formula & method & heat capacity [J/(mol K)] \\
\hline
Cr2O3 & experiment & 114.2 \\
VO1.24 (298 K) & experiment & 46.18 \\
Ta (listed as c_v, 293 K) & experiment & 25 \\
AlN (tabulated as constant-volume specific heat, 300 K) & experiment & 30.2 \\